Values from experiment

Q: What linear thermal expansion coefficient has been measured for B (1100 K)?
A: 6.8 10⁻⁶/K.